composition, source, shear modulus [GPa]
"As2Se3 (amorphous, solid-like (unrelaxed) modulus of the glass)", experimental, 7
SiC, experimental, 175
"KCl (Hill average of single-crystal elastic constants, 298 K)", experimental, 9.4
Fe, experimental, 78.7
"Ca (Fm-3m, fcc, annealed, 298 K)", experimental, 7.36
CaFeSi2O6 (hedenbergite), experimental, 61
Mo (bcc), experimental, 120